Laboratory data

- K0.5Na0.5NbO3 (ceramic, tetragonal to cubic transition, approximate): ferroelectric Curie temperature (measured) 683 K
- NaNO2: ferroelectric Curie temperature (measured) 433 K